SiSe2 possesses a band gap of around 2.4 eV.

The band gap in KYbSiS4 amounts to around 2.34 eV.

PdSi is metallic, so its band gap is 0 eV.

For CdSiP2, the band gap is 2.2 eV.